Measured properties

| composition | magnetic anisotropy constant [MJ/m³], experimental |
|---|---|
| UGaCo (derived from extrapolated anisotropy field, 4.2 K) | 5 |
| Ni0.4Fe0.6 (nominal composition, 298 K) | 0.001 |
| BaZnFe17O27 (W-type hexaferrite, 298 K) | 0.24 |
| Fe2O3 (inverse spinel) | -0.00464 |
| BaFe12O19 (M-type, K1, 293 K) | 0.33 |
| Y2Co17 (hexagonal, 298 K) | -0.29 |
| Fe (4.2 K) | 0.052 |
| Co0.1Ni0.9 (K1, 293 K) | 0.0016 |
| Fe14Gd2B (300 K) | 1 |
| Fe0.157Co0.247Ni0.596 (K1; composition converted from mass %, 671 K) | -0.0003 |
| Zn0.16Fe2.84O4 (K1, 290 K) | -0.009 |
| Co1.1Fe1.9O4 (Fd-3m, spinel, 298 K) | 0.18 |